Values from experiment

composition, source, extinction coefficient
"Fe2O3 (film, at 550 nm)", lab-measured, 0.11
"Au (film, at 2.164 nm)", lab-measured, 0.00285
Rh (at 546 nm), lab-measured, 4.63
Cu (at 1000 nm), lab-measured, 6.8
"Pb (at 1060 nm, 298 K)", lab-measured, 5.4
"Fe (at 580 nm, 298 K)", lab-measured, 3.85
"Re (at 436 nm, abraded surface)", lab-measured, 2.97
TiN (at 400 nm), lab-measured, 1.5
"Ti (at 632.8 nm, measured in electrolyte)", lab-measured, 3.62
Cu (at 405 nm), lab-measured, 2.2
"Ag (film, at 200 nm, vacuum-deposited thin film)", lab-measured, 1.23
GaP (at 248 nm), lab-measured, 3.631
Ir (at 563.5 nm), lab-measured, 4.38
"Cu (film, at 450 nm, evaporated mirror coating)", lab-measured, 2.2
Li (at 633 nm), lab-measured, 2.9248
Pt (at 2000 nm), lab-measured, 6.71